Reported measurements

Ni2PSn (Ni2PSn type, in Ni-P-Sn sample annealed at 200 °C) | experimental | unit cell a = 12.819 Å, b = 3.592 Å, c = 5.087 Å
Li0.10Mn1.98O4 (Fd-3m, spinel, after first charge, Mn-site vacancies) | experimental | unit cell a = 8.097 Å